Q: What piezoelectric coefficient d15 has been measured for BaTiO3 (ceramic, poled ceramic, at ultrasonic frequency, 298 K)?
A: 260 pC/N.

Task: give the experimental result for Pb(Mg0.3333Nb0.6667)0.67Ti0.33O3 (small signal, poled).
Answer: piezoelectric coefficient d15 146.1 pC/N

Q: What piezoelectric coefficient d15 has been measured for PbZr0.52Ti0.48O3 (ceramic, polarized ceramic)?
A: 494 pC/N.

Q: What piezoelectric coefficient d15 has been measured for LiNbO3 (trigonal (3m))?
A: 68 pC/N.

Q: What piezoelectric coefficient d15 has been measured for Ba0.917Ca0.083TiO3 (ceramic, tetragonal perovskite, poled ceramic)?
A: 242 pC/N.

Q: What piezoelectric coefficient d15 has been measured for LiNbO3 (trigonal)?
A: 74 pC/N.

Task: give the experimental result for PbTiO3 (tetragonal perovskite, 298 K).
Answer: piezoelectric coefficient d15 60 pC/N

Q: What piezoelectric coefficient d15 has been measured for LiTaO3?
A: 26.4 pC/N.

Task: give the experimental result for Pb0.80Ca0.20TiO3 (ceramic, poled, 298 K).
Answer: piezoelectric coefficient d15 26.1 pC/N

Q: What piezoelectric coefficient d15 has been measured for Pb(Mg0.3333Nb0.6667)0.67Ti0.33O3 (rhombohedral perovskite, 3m, single-domain, principal axes of 3m, 298 K)?
A: 4100 pC/N.

Q: What piezoelectric coefficient d15 has been measured for LiTaO3?
A: 25.71 pC/N.

Q: What piezoelectric coefficient d15 has been measured for Ba0.92Ca0.08TiO3 (ceramic, poled ceramic, 298 K)?
A: 228 pC/N.